{"formula": "PbMg0.2367Nb0.4733Ti0.29O3 (ceramic, Mn-doped)", "source": "measured", "static permittivity": 1464}
{"formula": "Ge (Fd-3m, diamond, 300 K)", "source": "measured", "static permittivity": 16.3}
{"formula": "PbSO4 (anglesite, principal axis 3)", "source": "measured", "static permittivity": 27.3}
{"formula": "Ca3MgNb2O9 (ceramic, microwave frequency)", "source": "measured", "static permittivity": 28}
{"formula": "GdScO3 (along b)", "source": "measured", "static permittivity": 19}
{"formula": "LaLuO3 (amorphous, film, approximate, deposited at 450 C)", "source": "measured", "static permittivity": 30}
{"formula": "PbTiO3 (film, epitaxial (001) sputtered film on Pt/MgO, along c)", "source": "measured", "static permittivity": 97}
{"formula": "LiTaO3 (trigonal 3m, unclamped, in the basal plane)", "source": "measured", "static permittivity": 51}
{"formula": "MgO (Fm-3m, rock-salt, 100 Hz to 100 MHz, 298 K)", "source": "measured", "static permittivity": 9.65}
{"formula": "C (Fd-3m, diamond, CVD-grown, at 45 MHz-20 GHz)", "source": "measured", "static permittivity": 5.6}
{"formula": "BaTiO3 (ceramic, poled commercial ceramic)", "source": "measured", "static permittivity": 1700}
{"formula": "Pb0.85Sr0.15Zr0.53Ti0.47O3 (ceramic, poled ceramic, along poling axis, constant stress, 298 K)", "source": "measured", "static permittivity": 1260}
{"formula": "C (diamond, synthetic diamond, at 1 MHz, 298 K)", "source": "measured", "static permittivity": 5.7}
{"formula": "P (yellow, 298 K)", "source": "measured", "static permittivity": 4.1}
{"formula": "BaTiO3 (ceramic, perovskite, approximate, 298 K)", "source": "measured", "static permittivity": 1600}
{"formula": "Ga2O3 (C2/m, β, along normal to (001), 298 K)", "source": "measured", "static permittivity": 12.4}
{"formula": "LiNbO3 (trigonal (3m), unclamped, along c)", "source": "measured", "static permittivity": 30}
{"formula": "AlN (ceramic, at 2 GHz, commercial substrate grade AN242)", "source": "measured", "static permittivity": 8.6}
{"formula": "PbMg0.25Nb0.5Ti0.25O3 (ceramic, 33 component, along poling direction)", "source": "measured", "static permittivity": 2100}
{"formula": "LiH (7Li isotope, 298 K)", "source": "measured", "static permittivity": 12.9}
{"formula": "Pb0.75Ca0.25Li0.25Nb0.75O3 (ceramic, microwave frequency)", "source": "measured", "static permittivity": 93}
{"formula": "NiSO4(H2O)6 (at 1 kHz)", "source": "measured", "static permittivity": 6.2}
{"formula": "TiO2", "source": "measured", "static permittivity": 110}
{"formula": "ZnS (300 K)", "source": "measured", "static permittivity": 8.3}